Take the bandgap of SnI₂ to be 2.4 eV. Another example is LiI, with a bandgap of 6.1 eV. Another example is Te₂I, with a bandgap of 0.69 eV. The conduction band of Hg₃S₂I₂ lies about 2.25 eV above its valence band. La₃Ge₂S₈I has a wider bandgap (3.1 eV) than CrI₃ (1.2 eV).